Reported measurements

CaSn(BO3)2 (R-3, nordenskioldine, dolomite type, measured specific gravity) | experimental | density 4.2 g/cm³
Se (gray) | experimental | density 4.82 g/cm³
LaC2 (α) | experimental | density 5.35 g/cm³
Bi (at STP) | experimental | density 9.84 g/cm³